SmCr4Al8 (I4/mmm, ThMn12 type) by measurement -> Curie-Weiss temperature -24 K
Mn2Ga5 (463 to 723 K) by measurement -> Curie-Weiss temperature 451 K
HoCo2Ge2 by measurement -> Curie-Weiss temperature -10 K
Ti2FeRu3Rh2B2 (P4/mbm, fit above 300 K) by measurement -> Curie-Weiss temperature 230 K
Cs2ReCl6 by measurement -> Curie-Weiss temperature -45 K
DyOs4P12 (Im-3, filled skutterudite) by measurement -> Curie-Weiss temperature 4.4 K
Fe0.3Mg0.7Al2O4 by measurement -> Curie-Weiss temperature -50 K
GdAlO3 by measurement -> Curie-Weiss temperature -4.6 K
CrCl2 by measurement -> Curie-Weiss temperature -116 K
Co0.1Zn0.9Al2O4 (Fd-3m, spinel) by measurement -> Curie-Weiss temperature 15 K
NdFe4Al8 (I4/mmm, ThMn12 type) by measurement -> Curie-Weiss temperature 44 K
Bi0.5Sr0.5Fe0.5Cr0.25Nb0.25O3 (double perovskite) by measurement -> Curie-Weiss temperature 145 K
MgMnO3 (R-3, ilmenite) by measurement -> Curie-Weiss temperature -36 K
Fe0.796Al0.204 (Curie-Weiss fit between 1350 and 1500 K) by measurement -> Curie-Weiss temperature 1031 K
NdOs4P12 (Im-3, filled skutterudite) by measurement -> Curie-Weiss temperature -23 K
MnNi0.85Fe0.15Ge (P63/mmc, polycrystal, Ni2In type, annealed melt-spun ribbon, paramagnetic region above 300 K) by measurement -> Curie-Weiss temperature 227 K
NpS by measurement -> Curie-Weiss temperature -35 K
CeNiGe2 (Cmcm, CeNiSi2 type) by measurement -> Curie-Weiss temperature -20.8 K
CeNi2As2 (HT) by measurement -> Curie-Weiss temperature -6 K
YbCoGaO4 (R-3m, in the basal plane) by measurement -> Curie-Weiss temperature -56 K
Li3Mg2RuO6 (Fddd, ordered NaCl type, Fddd, Curie-Weiss law above 100 K) by measurement -> Curie-Weiss temperature -109 K
TbFe4P12 (Im-3, filled skutterudite) by measurement -> Curie-Weiss temperature 10 K
La0.992Mn0.992O3 (Pnma, orthorhombic perovskite) by measurement -> Curie-Weiss temperature 126 K
Mn2Ga (h, 1113 to 1163 K) by measurement -> Curie-Weiss temperature -953 K
TbAs by measurement -> Curie-Weiss temperature -4 K
PrBa2Cu3O7 (ceramic, orthorhombic, modified Curie-Weiss fit above 17.8 K) by measurement -> Curie-Weiss temperature -7.2 K
Er (P63/mmc, hcp, in the basal plane) by measurement -> Curie-Weiss temperature 32.5 K
CsCrF4 (P-62m, polycrystal, Curie-Weiss fit above 250 K) by measurement -> Curie-Weiss temperature -145 K
Ni (Curie-Weiss fit above 680 K) by measurement -> Curie-Weiss temperature 650 K
DyMn12 (I4/mmm, ThMn12 type, from data above the Neel temperature) by measurement -> Curie-Weiss temperature -11 K
Ce2Sn5 (Ce2Sn5 type, for Ce) by measurement -> Curie-Weiss temperature -43 K
ErNi7B3 by measurement -> Curie-Weiss temperature 2 K